[measured] Mg(OH)2 (brucite, along c, 300 to 650 K): linear thermal expansion coefficient = 59 10⁻⁶/K
[measured] Nb (Im-3m, A2, 573 to 1273 K): linear thermal expansion coefficient = 7.9 10⁻⁶/K
[measured] SiO2 (low quartz, along a, 473 to 773 K): linear thermal expansion coefficient = 23 10⁻⁶/K
[measured] ZnS (polycrystal, CVD, standard grade): linear thermal expansion coefficient = 7.4 10⁻⁶/K
[measured] Ti (99.0% pure): linear thermal expansion coefficient = 8.5 10⁻⁶/K
[measured] Pr (298 K): linear thermal expansion coefficient = 6.7 10⁻⁶/K
[measured] LiGaO2 (orthorhombic, along a): linear thermal expansion coefficient = 6 10⁻⁶/K
[measured] V (Im-3m, bcc, 293 K): linear thermal expansion coefficient = 8.3 10⁻⁶/K
[measured] Al (99.99% purity, 293 to 373 K): linear thermal expansion coefficient = 24 10⁻⁶/K
[measured] Al2O3 (sapphire, along c, 500 K): linear thermal expansion coefficient = 7.9 10⁻⁶/K
[measured] Mg (hcp, 293 to 373 K): linear thermal expansion coefficient = 26 10⁻⁶/K
[measured] Cu2GeS3 (high-temperature form, 300 K): linear thermal expansion coefficient = 7.2 10⁻⁶/K
[measured] Zn (commercial purity, typical value, 298 K): linear thermal expansion coefficient = 32 10⁻⁶/K
[measured] BeAl2O4 (chrysoberyl, along a): linear thermal expansion coefficient = 5.9 10⁻⁶/K
[measured] InP (300 K): linear thermal expansion coefficient = 4.8 10⁻⁶/K
[measured] ZnS: linear thermal expansion coefficient = 6.7 10⁻⁶/K
[measured] BeO (ceramic, 99.5% BeO, 298 to 573 K): linear thermal expansion coefficient = 6 10⁻⁶/K
[measured] Bi (in the basal plane, 313 K): linear thermal expansion coefficient = 12 10⁻⁶/K
[measured] InBi (P4/nmm, B10 tetragonal, along c, 298 K): linear thermal expansion coefficient = -85 10⁻⁶/K
[measured] SiO2 (tridymite): linear thermal expansion coefficient = 18 10⁻⁶/K
[measured] Cd (along c, 273 K): linear thermal expansion coefficient = 54 10⁻⁶/K
[measured] GaP0.5As0.5: linear thermal expansion coefficient = 5.9 10⁻⁶/K
[measured] Cr0.495V0.505 (well-annealed alloy, 50 wt% Cr, provisional values, 293 K): linear thermal expansion coefficient = 7.9 10⁻⁶/K
[measured] Mg (313 K): linear thermal expansion coefficient = 27 10⁻⁶/K
[measured] W2B5 (1300 to 2300 K): linear thermal expansion coefficient = 8.8 10⁻⁶/K
[measured] MgAl2O4 (Fd-3m, spinel, 313 K): linear thermal expansion coefficient = 5.9 10⁻⁶/K
[measured] Pb (at STP): linear thermal expansion coefficient = 29 10⁻⁶/K
[measured] Ge (recommended values, 100 K): linear thermal expansion coefficient = 2.4 10⁻⁶/K
[measured] Pd (600 K): linear thermal expansion coefficient = 14 10⁻⁶/K
[measured] Si3N4 (ceramic, α, mean up to the stated temperature): linear thermal expansion coefficient = 2.1 10⁻⁶/K
[measured] C (Fd-3m, diamond, 323 K): linear thermal expansion coefficient = 1.3 10⁻⁶/K
[measured] NH4H2PO4 (mean from transition temperature to 25 C, along a, 147 to 298 K): linear thermal expansion coefficient = 27 10⁻⁶/K